Measured properties

Na2Hg3Ge2Se8 (tetragonal) was studied experimentally, and its density equals 5.865 g/cm³.